Experimental results

Li2SO4 (high-conductivity form, 575-860 °C, for Li) | experimental | activation energy of ionic conduction 0.4 eV
Na2CoP1.5As0.5O7 (for Na, 513 to 633 K) | experimental | activation energy of ionic conduction 0.56 eV
Cu1.95Li0.05S (superionic, total ionic conduction, mixed Cu and Li cations, 628 K) | experimental | activation energy of ionic conduction 0.5 eV
TlCl (473 to 623 K) | experimental | activation energy of ionic conduction 0.75 eV
LaAlO3 (Ca-doped, 0.27-0.8% Ca on La site, oxide-ion migration, for O) | experimental | activation energy of ionic conduction 0.74 eV
Hg0.75Bi0.25F2.25 (for F) | experimental | activation energy of ionic conduction 0.44 eV
LiH (513 to 753 K) | experimental | activation energy of ionic conduction 0.53 eV
BaF2 (893 to 1173 K) | experimental | activation energy of ionic conduction 1.64 eV
Ca0.15Zr0.85O1.85 (Fm-3m, cubic fluorite, approximate, typical value for lime-stabilised zirconia, for O) | experimental | activation energy of ionic conduction 1.3 eV
(ThO2)0.85(Y2O3)0.15 (Fm-3m, fluorite, oxygen pressure below 1e-5 atm, for O, 1073 to 1373 K) | experimental | activation energy of ionic conduction 1.2 eV
AgPS3 (amorphous, glass, for Ag) | experimental | activation energy of ionic conduction 0.41 eV
Li7P3S11 (for Li) | experimental | activation energy of ionic conduction 0.18 eV
Mg(BH4)(NH2) (for Mg) | experimental | activation energy of ionic conduction 1.31 eV
Li3YCl6 (for Li) | experimental | activation energy of ionic conduction 0.4 eV
RbAg4I5 (for Ag) | experimental | activation energy of ionic conduction 0.09 eV
AgAl11O17 (P63/mmc, beta alumina, ion-exchanged beta alumina, for Ag) | experimental | activation energy of ionic conduction 0.16 eV